{"formula": "Cr2N (298 K)", "source": "measured", "thermal conductivity [W/(m K)]": 21.71}
{"formula": "Bi (rhombohedral, in the basal plane, 373 K)", "source": "measured", "thermal conductivity [W/(m K)]": 8.44}
{"formula": "Mo (fibre)", "source": "measured", "thermal conductivity [W/(m K)]": 146.3}
{"formula": "Al (typical value, 298 K)", "source": "measured", "thermal conductivity [W/(m K)]": 221.75}
{"formula": "Tm (along c, 80 K)", "source": "measured", "thermal conductivity [W/(m K)]": 19}
{"formula": "Al2O3 (ceramic, 99.6% pure, 3.88 g/cm3, 293 K)", "source": "measured", "thermal conductivity [W/(m K)]": 34.7}
{"formula": "Mo (300 K)", "source": "measured", "thermal conductivity [W/(m K)]": 138.6}
{"formula": "Zr (polycrystal, 273 K)", "source": "measured", "thermal conductivity [W/(m K)]": 23.2}
{"formula": "SiO2 (amorphous, 190 K)", "source": "measured", "thermal conductivity [W/(m K)]": 1.135}
{"formula": "CaCO3 (R-3c, calcite, along c, 298 K)", "source": "measured", "thermal conductivity [W/(m K)]": 5.526}
{"formula": "AlN (ceramic, translucent, Y impurity)", "source": "measured", "thermal conductivity [W/(m K)]": 170}
{"formula": "CeO2 (ceramic, bulk density 6.20 g/cm3, not fully dense, 311 K)", "source": "measured", "thermal conductivity [W/(m K)]": 11.5}